HfIrSi (Pnma, Co2Si type, oP12) by measurement -> superconducting temperature 3.5 K
Ta3Rh by measurement -> superconducting temperature 10 K